Ti(ClO4)4 by measurement -> melting point 85 °C
CdGaInS4 (trigonal) by measurement -> melting point 950 °C
Na2Cr2O7 (after loss of water from dihydrate) by measurement -> melting point 356 °C
CsCdCl3 by measurement -> melting point 546 °C
Ti3Sn (congruent) by measurement -> melting point 1670 °C
MgF2 (tetragonal) by measurement -> melting point 1263 °C
BaCo0.7Fe0.2Nb0.1O3 (oxygen-deficient (O3-δ)) by measurement -> melting point 1250 °C
SrAl2O4 by measurement -> melting point 2010 °C
BaSc2O4 by measurement -> melting point 2100 °C
UO1.95 (maximum melting point, hypostoichiometric) by measurement -> melting point 2850 °C
XeF6 (solid) by measurement -> melting point 49 °C
Se by measurement -> melting point 218.5 °C
MnI2 (in vacuum) by measurement -> melting point 613 °C
TlPb2Br5 by measurement -> melting point 395 °C
LaS2 by measurement -> melting point 1660 °C
PbSnBi6S11 (orthorhombic, congruent) by measurement -> melting point 607 °C